Values from experiment

composition & method & microindentation hardness [kgf/mm²] \\
\hline
Si3N4 (hexagonal) & experiment & 3340 \\